## NiSiF6(H2O)6 (298.72 K)
Experimental results
heat capacity: 429 J/(mol K)

## MgCO3 (298 K)
Experimental results
heat capacity: 76 J/(mol K)

## SnS (298 K)
Experimental results
heat capacity: 49 J/(mol K)

## SiO2 (amorphous, fused silica, 298 K)
Experimental results
heat capacity: 46 J/(mol K)

## ZrCl4 (283 K)
Experimental results
heat capacity: 120 J/(mol K)

## Na2O2 (α, 298.15 K)
Experimental results
heat capacity: 89 J/(mol K)

## Tl (273 K)
Experimental results
heat capacity: 27 J/(mol K)

## V (Im-3m, bcc, 293 K)
Experimental results
heat capacity: 26 J/(mol K)

## Y3Al5O12 (Ia-3d, garnet, Ti-doped)
Experimental results
heat capacity: 360 J/(mol K)

## Al2O3 (298 K)
Experimental results
heat capacity: 78 J/(mol K)

## W (single value tabulated for 0-1000 C)
Experimental results
heat capacity: 24 J/(mol K)

## As2S3 (300 K)
Experimental results
heat capacity: 123 J/(mol K)

## CaMg(CO3)2 (dolomite, 298 K)
Experimental results
heat capacity: 158 J/(mol K)

## Ag (average value)
Experimental results
heat capacity: 26 J/(mol K)

## Mn3(AsO4)2 (298.15 K)
Experimental results
heat capacity: 262 J/(mol K)

## CaCl2(H2O)4 (298 K)
Experimental results
heat capacity: 248 J/(mol K)

## TaN (hexagonal, 298 K)
Experimental results
heat capacity: 41 J/(mol K)

## C (diamond, 298 K)
Experimental results
heat capacity: 6 J/(mol K)

## B4C (293 K)
Experimental results
heat capacity: 47 J/(mol K)

## HgS (cinnabar, 298 K)
Experimental results
heat capacity: 48 J/(mol K)

## AlCl3(NH3)6 (251 to 288 K)
Experimental results
heat capacity: 395 J/(mol K)

## Na2SO4 (298 K)
Experimental results
heat capacity: 128 J/(mol K)

## Ge (293 K)
Experimental results
heat capacity: 24 J/(mol K)

## ZnS (multispectral grade, 300 K)
Experimental results
heat capacity: 46 J/(mol K)